Measured properties

composition & method & melting point [°C] \\
\hline
KBr & experiment & 728 \\
UHg3 (incongruent, peritectic decomposition) & experiment & 390 \\
CuInSe2 & experiment & 990 \\
Li2BeCl4 (incongruent) & experiment & 367 \\
ZrS2 & experiment & 1550 \\
Fe (whisker) & experiment & 1540 \\
BeO (hexagonal) & experiment & 2578 \\
SrAl2O4 & experiment & 1960 \\
USi3 (Pm-3m, AuCu3 type) & experiment & 1510 \\
SbOCl (melt decomposes) & experiment & 170 \\
PdCl2 (decomposes at same temperature) & experiment & 680 \\
ZnTe (zincblende) & experiment & 1300 \\
SF6 (under 0.227 MPa) & experiment & -50.7 \\
CdBr2 & experiment & 566 \\
CdSe & experiment & 1258 \\
CoGa2O4 (spinel) & experiment & 1810 \\
RuO4 (monoclinic) & experiment & 25.4 \\
WF6 & experiment & 2 \\
Ag3SbS3 (pyrargyrite) & experiment & 483 \\
Y & experiment & 1511 \\
Br (Cmce, A14) & experiment & -8.25 \\
NpF6 & experiment & 54.4 \\
ThS2 (Pnma, C23) & experiment & 1905 \\
Gd2Si2O7 (incongruent) & experiment & 1800 \\
TiN (Fm-3m, NaCl type) & experiment & 3205 \\
BaS & experiment & 2205 \\
BF3NH3 (orthorhombic) & experiment & 163 \\
SiO2 & experiment & 1734 \\
BaGdF5 (cubic, congruent) & experiment & 1072 \\
AuMn (Pm-3m, CsCl (B2) type, congruent) & experiment & 1260 \\
SbI3(S8)3 & experiment & 117 \\
Pb (99.9% min purity) & experiment & 327 \\